Measured properties

compound & method & saturation moment per atom [μB] \\
\hline
Fe0.6Ni0.4 (extrapolated to 0 K) & experiment & 1.82 \\
UGa2 (along [100], 4.2 K) & experiment & 0.903 \\
NiFe2O4 (Fd-3m, spinel, 10 K) & experiment & 0.3341 \\
Fe0.8Cu0.2 (bcc, per Fe atom, extrapolated to 0 K, nanocrystalline metastable alloy, 0 K) & experiment & 1.8 \\
CoFe2O4 (film, spinel, 180 nm continuous film, in the basal plane, 300 K) & experiment & 0.261 \\
Ba2Mn2Fe12O22 (Y-type hexaferrite) & experiment & 0.279 \\
Ho6Mn23 (crystalline compound, 4.2 K) & experiment & 1.72 \\
Pr0.39Ho0.61Co2 (4.2 K) & experiment & 1.1 \\
FeCo (Pm-3m, CuZn type, ordered state, 0 K) & experiment & 2.35 \\
CeRh3B2 (ground state) & experiment & 0.0633 \\
Li0.5Fe2.5O4 (spinel, 0 K) & experiment & 0.353 \\
Fe3Si (Fm-3m, film, D0_3, about 67% D0_3 ordered, MBE-grown at 130 C on Ge(111), 300 K) & experiment & 1.05 \\